Laboratory data

composition	unit cell (lab-measured)
Zr0.99Nd0.01SiO3.995 (I41/amd, ceramic, zircon)	a = 6.602 Å, c = 5.979 Å